Laboratory data

By experiment, one obtains for Si3N4 (at 1 GHz) a static permittivity of 7.5.
By experiment, one obtains for S (sublimed, at 100-1000 Hz, 298 K) a static permittivity of 3.69.
By experiment, one obtains for Yb2BaCuO5 (ceramic, microwave frequency) a static permittivity of 7.9.
By experiment, one obtains for CdSe (wurtzite, unclamped, in the basal plane) a static permittivity of 9.7.